MgCO3 (at 589 nm, magnesite, along c) by measurement -> refractive index 1.515
(ZrO2)0.85(Y2O3)0.15 (at 435.8 nm, cubic) by measurement -> refractive index 2.1783
K6Ce4(SO4)9(H2O)8 (C2/c, at 591 nm, monoclinic, least principal value, 298 K) by measurement -> refractive index 1.545
Ca5(PO4)3F (P63/m, at 589 nm, fluorapatite, Czochralski-grown, about 5% CaF2 deficient, in the basal plane) by measurement -> refractive index 1.637
KBr (film, mean over transparent range 0.19-50 um) by measurement -> refractive index 1.5
KAlSi3O8 (at 480 nm, sanidine, greatest principal value) by measurement -> refractive index 1.5313
Si2N2O (Cmc21, at 589 nm, sinoite, least principal value) by measurement -> refractive index 1.74
CaMg2Si4O10(OH)2 (at 589 nm, calciotalc, least principal value) by measurement -> refractive index 1.565
Ge (film, within transparency range) by measurement -> refractive index 4.05
Ca10(PO4)6F2 (at 589 nm, apatite, in the basal plane) by measurement -> refractive index 1.633
Al2O3 (R-3c, at 700 nm, corundum (ruby), ruby, about 0.05% Cr, along c) by measurement -> refractive index 1.7556
LiF (at 632.8 nm) by measurement -> refractive index 1.392